In the laboratory, MgCl2(H2O)6 (monoclinic, 298 K) shows a density of 1.56 g/cm³. According to lab measurements, (NH4)2PtCl6 (cubic) has a density of 3.06 g/cm³. According to lab measurements, Al (unreinforced metal) has a density of 2.71 g/cm³. In the laboratory, Li5Sn2 (R-3m, rhombohedral, directly measured density) shows a density of 3.5 g/cm³. According to lab measurements, LiAlSi2O6 (spodumene, natural crystal with microfractures) has a density of 3.11 g/cm³. In the laboratory, Tl3VS4 (I-43m, cubic) shows a density of 6.24 g/cm³. In the laboratory, HgSe (F-43m, tiemannite, calculated from X-ray cell) shows a density of 8.24 g/cm³. According to lab measurements, Li2Se has a density of 2.91 g/cm³. According to lab measurements, ZrO2 has a density of 5.813 g/cm³. In the laboratory, DySBr (Pmmn, FeOCl type) shows a density of 5.24 g/cm³. In the laboratory, Cu3As (hexagonal) shows a density of 7.85 g/cm³. In the laboratory, ZrO2 (293 K) shows a density of 5.71 g/cm³.